Measured properties

## Al2O3 (film, PLD coating, amorphous matrix with 2-5 nm Al2O3 nanocrystals)
Measured results
bulk modulus: 159 GPa

## N2 (solid, low temperature, not extrapolated to 0 K)
Measured results
bulk modulus: 1.9 GPa

## Th (Birch equation fit, 298 K)
Measured results
bulk modulus: 57 GPa

## PbTe
Measured results
bulk modulus: 40 GPa

## AgCl (Fm-3m, rock salt, from stiffness constants)
Measured results
bulk modulus: 44 GPa

## CdSe
Measured results
bulk modulus: 55 GPa

## CaSO4(H2O)2 (gypsum, adiabatic, 298 K)
Measured results
bulk modulus: 42 GPa

## BeO (hexagonal, from single-crystal elastic constants)
Measured results
bulk modulus: 224 GPa